| composition | refractive index, measured |
|---|---|
| YPO4 (I41/amd, at 589 nm, xenotime, in the basal plane) | 1.7 |